- RbAl(SO4)2(H2O)12 (at 589 nm, cubic): refractive index (experimental) 1.457
- ZrTe2: refractive index (experimental) 3.13
- ZrO2 (at 589 nm): refractive index (experimental) 2.2
- Y2O3 (film, at 633 nm): refractive index (experimental) 1.924
- HBO2 (at 589 nm, cubic): refractive index (experimental) 1.619
- KB5O8(H2O)4 (at 600 nm, along c, 298 K): refractive index (experimental) 1.4211
- TaSi2 (P6222, at 400 nm, C40, along c): refractive index (experimental) 2.241
- ZnS (F-43m, at 589 nm, sphalerite, natural mineral): refractive index (experimental) 2.42
- CaF2 (fluorite, red light): refractive index (experimental) 1.433
- Rb2Ni(SO4)2(H2O)6 (at 718 nm, greatest principal value): refractive index (experimental) 1.5017
- NH4Br (Pm-3m, at 589 nm, B2): refractive index (experimental) 1.7108
- Al2O3 (film, at 600 nm): refractive index (experimental) 1.59
- Ca8Si3O14(H2O)3 (at 589 nm, least principal value): refractive index (experimental) 1.63
- Na3AlF6 (film, at 630 nm): refractive index (experimental) 1.34
- (MgSO4)4(H2O)5 (at 589 nm, least principal value): refractive index (experimental) 1.512
- Sb2O3 (at 589 nm, orthorhombic): refractive index (experimental) 2.35
- Ca4MgB12As2O28(H2O)18 (at 589 nm, teruggite): refractive index (experimental) 1.528
- GaN (infrared, 300 K): refractive index (experimental) 2.29
- Mn2AsO4(OH) (at 589 nm, sarkinite): refractive index (experimental) 1.807
- ZnSO4 (at 589 nm, zincosite, least principal value): refractive index (experimental) 1.658
- Ta2O5 (amorphous, film, sputtered): refractive index (experimental) 2.2
- SiO2 (at 434.048 nm, quartz, along c, 293 K): refractive index (experimental) 1.5634
- MgHPO4(H2O)3 (at 589 nm, orthorhombic, greatest principal value): refractive index (experimental) 1.531
- PbCO3 (Pnma, at 512.9 nm, cerussite, greatest principal value): refractive index (experimental) 2.0934